Experimental results

Measurements on HgCl2 yield a heat of fusion of 17.57 kJ/mol.
Measurements on Bi2O3 (δ) yield a heat of fusion of 16.74 kJ/mol.
Measurements on CsF yield a heat of fusion of 22 kJ/mol.
Measurements on TlNO3 yield a heat of fusion of 9.47 kJ/mol.
By experiment, one obtains for Th (bcc) a heat of fusion of 13.8 kJ/mol.
By experiment, one obtains for KF a heat of fusion of 28.26 kJ/mol.
Measurements on CaMgSi2O6 (incongruent melting) yield a heat of fusion of 137.7 kJ/mol.
By experiment, one obtains for AmCl3 a heat of fusion of 48.1 kJ/mol.
Measurements on Sb yield a heat of fusion of 21.98 kJ/mol.
By experiment, one obtains for NaClO3 a heat of fusion of 22.1 kJ/mol.
Measurements on Kr (solid) yield a heat of fusion of 1.506 kJ/mol.
By experiment, one obtains for BaCl2 a heat of fusion of 16 kJ/mol.
By experiment, one obtains for Cu a heat of fusion of 13.5 kJ/mol.
By experiment, one obtains for BaSO4 a heat of fusion of 40.58 kJ/mol.
Measurements on CsCl yield a heat of fusion of 21.8 kJ/mol.
By experiment, one obtains for Sn (white) a heat of fusion of 7.2 kJ/mol.